composition & method & Néel temperature [°C] \\
\hline
Cr & experiment & 38.5 \\
FeO (rock salt) & experiment & -75 \\